In the laboratory, LiMn2O4 (Fd-3m, powder, spinel) shows a unit cell of a = 8.197 Å.
In the laboratory, LiB(OH)4 (axes permuted versus other Pbca cell, 120 K) shows a unit cell of a = 7.936 Å, b = 8.522 Å, c = 9.176 Å.
In the laboratory, VCrWO6 (P42/mnm) shows a unit cell of a = 4.595 Å, c = 8.884 Å.
In the laboratory, Ce2S3 (film, orthorhombic, after 500 Gy gamma irradiation) shows a unit cell of a = 7.639 Å, b = 15.988 Å.